compound	unit cell (measured)
ThC (cubic)	a = 5.346 Å
Gd3Co (Fe3C type)	a = 7.05 Å, b = 9.54 Å, c = 6.32 Å
PbSe (Fm-3m, NaCl type, 300 K)	a = 6.127 Å
PbFe3(PO4)(SO4)(OH)6 (R-3m, corkite)	a = 7.22 Å
HgO (cinnabar)	a = 3.577 Å, c = 8.681 Å
Na2RbC60 (Fm-3m, fcc, cryolite structure)	a = 14.028 Å
Pu (I4/mmm, δ′, high-temperature phase)	a = 3.339 Å, c = 4.446 Å
Mg0.75Mn0.25Fe2O4 (Fd-3m, spinel, fraction of Mg on A sites 0.24)	a = 8.424 Å
Tl2Ba2Ca2Cu3O10 (tetragonal)	a = 3.85 Å
HF(H2O) (211 K)	a = 6.216 Å, b = 4.184 Å, c = 6.233 Å
P (black phosphorus, in-plane vector a2, layer normal along c)	b = 3.31 Å
GaSr2Ca4Cu5O13 (polycrystal, tetragonal, ambient-pressure synthesis)	a = 3.911 Å
F2 (β (cubic))	a = 6.67 Å
SiO2 (α-cristobalite)	a = 4.97 Å, c = 6.934 Å
SmAu2In (Im-3m, α-Fe type)	a = 3.488 Å
Zn0.25Cd0.75B4O7 (powder)	a = 14.109 Å, b = 8.171 Å, c = 8.688 Å
CoU (I213)	a = 6.357 Å
Ca0.8Mg1.2Si2O6 (clinopyroxene (diopside type), 143 K)	a = 9.728 Å, b = 8.91 Å, c = 5.244 Å
YFe9.3Cr2.7 (I4/mmm, ThMn12 type)	a = 8.463 Å, c = 4.739 Å
Nd5Fe2B6 (rhombohedral)	a = 5.5 Å, c = 24.3 Å
TiCl2	a = 3.561 Å, c = 5.875 Å
Li2Th4(WO4)9 (cubic)	a = 14.51 Å
Hg3S2ZrCl6 (monoclinic)	a = 12.908 Å, b = 7.35 Å, c = 6.622 Å
Ga2O3 (P63mc, ε)	a = 2.9 Å, c = 9.26 Å
Hg3Pb16Sb18S46 (marrucciite, monoclinic)	b = 4.107 Å
Ca2Fe(PO4)2(H2O)4 (anapaite)	a = 6.42 Å, c = 5.87 Å
Al60.3Cu30Fe9.7 (pentagonal quasicrystal, period along the fivefold axis, annealed at 708 C)	c = 84.49 Å
Ti3ZnMnO8 (ordered spinel)	a = 8.449 Å
Mn2As (P4/nmm, Cu2Sb type)	a = 3.76 Å, c = 6.27 Å
RbCuCl3	a = 6.98 Å, b = 11.94 Å, c = 6.18 Å
KNiF3 (cubic, 295.6 K)	a = 4.011 Å
Au0.6965Cd0.3035 (P63/mmc, α2, hcp, annealed and quenched)	a = 2.914 Å, c = 4.795 Å